CdSe (P63mc, wurtzite) | measured | electron mobility 580 cm²/(V s)
GaAs (maximum mobility) | measured | electron mobility 8000 cm²/(V s)
Ga0.96In0.04Sb (9.7e+17 carriers per cm³, 300 K) | measured | electron mobility 3550 cm²/(V s)
InP (film, 7.7e+16 carriers per cm³, n-type epilayer grown by CBE, Hall) | measured | electron mobility 2447 cm²/(V s)
PbSe (majority carrier, lightly doped, 300 K) | measured | electron mobility 1400 cm²/(V s)
AlN (7e+17 carriers per cm³, n-type doped, highly compensated) | measured | electron mobility 11 cm²/(V s)
CdS (film, evaporated polycrystalline film, substrate 200 C, resistivity 270 ohm cm, thermally activated mobility, Hall, 300 K) | measured | electron mobility 3.2 cm²/(V s)
Ga0.90Al0.10Sb (film, n-type, Te-doped, apparent mobility, Hall, 300 K) | measured | electron mobility 650 cm²/(V s)
Si (450 K) | measured | electron mobility 400 cm²/(V s)
Zn0.5Mg0.5Ga2O4 (1.5e+19 carriers per cm³, spinel, highest measured value, n-type, 298 K) | measured | electron mobility 10 cm²/(V s)
In0.52Al0.48As (n-type, donor density 1e17 cm-3, 300 K) | measured | electron mobility 900 cm²/(V s)
InP (film, 3.6e+15 carriers per cm³, n-type epitaxial layer, carriers = net donor density, Hall, 77 K) | measured | electron mobility 53320 cm²/(V s)
C36K (average carrier mobility, donor graphite intercalation compound, in the basal plane, 77 K) | measured | electron mobility 2500 cm²/(V s)
AgBr (drift and Hall values agree, 298 K) | measured | electron mobility 60 cm²/(V s)
(Al0.06Ga0.94)2O3 (C2/m, film, 1.4e+18 carriers per cm³, β, n-type doped, grown by PAMBE at 600 °C) | measured | electron mobility 77 cm²/(V s)
Ga2O3 (film, 1e+18 carriers per cm³, β, Si-doped, HVPE-grown) | measured | electron mobility 88 cm²/(V s)
Al0.48In0.52As (film, 7e+15 carriers per cm³, lattice-matched to InP, undoped, 298 K) | measured | electron mobility 4482 cm²/(V s)
SnO2 (film, 2e+18 carriers per cm³, undoped, ALD film) | measured | electron mobility 20 cm²/(V s)
GaAs (film, 2.6e+14 carriers per cm³, undoped n-type vapour-grown epitaxial layer; carrier density at 300 K, Hall, 77 K) | measured | electron mobility 86000 cm²/(V s)
HgI2 (α, tetragonal) | measured | electron mobility 100 cm²/(V s)
InAs (F-43m, zincblende, guide value for pure material, 298 K) | measured | electron mobility 30000 cm²/(V s)
GaAs (film, 7.1e+14 carriers per cm³, n-type, vapor phase epitaxial, Hall, 300 K) | measured | electron mobility 7290 cm²/(V s)
Al0.21Ga0.79As (film, 1.4e+15 carriers per cm³, MBE, Si-doped, grown at 750 C, V/III 1.4, Hall, 298 K) | measured | electron mobility 1820 cm²/(V s)
Ge (n-type, 1 ohm cm, 293 K) | measured | electron mobility 3900 cm²/(V s)
InP (6.8e+15 carriers per cm³, n-type, Ag-diffused at 700 °C, 2.0e16 cm-3 Ag, Hall) | measured | electron mobility 2430 cm²/(V s)
ZnO (film, 1.1e+19 carriers per cm³, n-type, Li-implanted at 40 keV, annealed at 650 °C, Hall, 298 K) | measured | electron mobility 35.2 cm²/(V s)
ZnO (film, 2.1e+20 carriers per cm³, n-type, Hf-doped 1.7 at.%, ALD at 220 C) | measured | electron mobility 17 cm²/(V s)
GaAs (film, n-type epitaxial film about 10 um thick, sheet density 1.1e12 cm-2, 70 K) | measured | electron mobility 45000 cm²/(V s)
Ga0.97Al0.03Sb (film, n-type, Te-doped, apparent mobility, Hall, 300 K) | measured | electron mobility 1790 cm²/(V s)
Cd3As2 (tetragonal, n-type, vapor grown, Hall, 297 K) | measured | electron mobility 5750 cm²/(V s)
InAs (F-43m, 8e+15 carriers per cm³, zincblende, n-type, 77 K) | measured | electron mobility 75700 cm²/(V s)
GaN (film, n-type, grown on AlN buffer layer, peak value, Hall, 150 K) | measured | electron mobility 900 cm²/(V s)